Experimental results

In the laboratory, LiH2PO3 (at 1064 nm, d15, relative to quartz d11) shows a second-harmonic coefficient of 0.035 pm/V.
According to lab measurements, AlN (d33) has a second-harmonic coefficient of -6.3 pm/V.
In the laboratory, MgBaF4 (at 1064 nm, d33, relative to d36 of KDP) shows a second-harmonic coefficient of 0.009 pm/V.
According to lab measurements, ZnO (d15) has a second-harmonic coefficient of 1.8 pm/V.
In the laboratory, Gd2(MoO4)3 (at 1064 nm, d31) shows a second-harmonic coefficient of 2.8 pm/V.
According to lab measurements, CuI (F-43m, at 1060 nm, zincblende, d14) has a second-harmonic coefficient of 5.6 pm/V.
According to lab measurements, CdGeAs2 (I-42d, chalcopyrite, d36) has a second-harmonic coefficient of 236 pm/V.
According to lab measurements, LiNbO3 (at 1064 nm, d333 (d33)) has a second-harmonic coefficient of 25 pm/V.